Reported measurements

Dy (bulk, 99.95% pure) by measurement -> Néel temperature 180.5 K
Cr (bcc, incommensurate spin density wave) by measurement -> Néel temperature 311 K
ErBa2Cu3O7 (rare-earth sublattice ordering, oxygen-rich) by measurement -> Néel temperature 0.5 K
Gd7Rh3 by measurement -> Néel temperature 142 K
Mg0.1Mn0.9WO4 by measurement -> Néel temperature 12.8 K
Ce2Au3Sn6 (Cmcm, polycrystal, La2Zn3Ge6 type) by measurement -> Néel temperature 2.54 K
FePS3 (equal paramagnetic and antiferromagnetic intensities) by measurement -> Néel temperature 117.4 K
CeSb0.70Te0.28 (Fm-3m, rocksalt) by measurement -> Néel temperature 2 K
TbCrO3 (perovskite) by measurement -> Néel temperature 158 K
Dy (approximate, to helical antiferromagnetic structure) by measurement -> Néel temperature 180 K
CoSO4 by measurement -> Néel temperature 12 K
GdNi2B2C (approximate) by measurement -> Néel temperature 20 K
Tb (P63/mmc, hcp, transition from antiferromagnetic spiral to paramagnetic) by measurement -> Néel temperature 225 K
(Fe0.75Rh0.25)2O3 (R-3c, corundum) by measurement -> Néel temperature 783 K
Fe0.7Mn0.3PO4 (Pnma, η (heterosite)) by measurement -> Néel temperature 97 K
NaDyMnWO6 (P21, higher of two magnetic transitions) by measurement -> Néel temperature 13 K
NiS (P63/mmc, NiAs type, first-order transition, metastable phase) by measurement -> Néel temperature 264 K
TmMn6Sn6 by measurement -> Néel temperature 347 K
Dy (ferromagnetic below 85 K) by measurement -> Néel temperature 178.5 K
Ca1.91Sr0.09RuO4 (Pbca, S-Pbca) by measurement -> Néel temperature 141 K
Co2Ti by measurement -> Néel temperature 43 K
Nd0.45Sr0.55MnO3 (A-type layered) by measurement -> Néel temperature 220 K
Cr2O2.97B0.03 by measurement -> Néel temperature 400 K
UC0.12N0.88 (Fm-3m, NaCl type) by measurement -> Néel temperature 30 K